| formula | static permittivity, experimental |
|---|---|
| Ca0.9Pb0.1Ti0.9Fe0.05Nb0.05O3 (ceramic, microwave frequency) | 164 |
| RbI (Fm-3m, NaCl structure, 300 K) | 4.93 |
| Mg2Al4Si5O18 (ceramic, cordierite, microwave radome material) | 4.8 |
| CdS | 8.58 |
| Sr2Nb2O7 (eps11, at 1 kHz, along a, 298 K) | 75 |
| CdTe (cubic (-43m)) | 9.65 |
| Zr0.8Sn0.2TiO4 (ceramic, microwave frequency) | 38 |
| Mg2Al4Si5O18 (ceramic, cordierite, at microwave frequency) | 6.2 |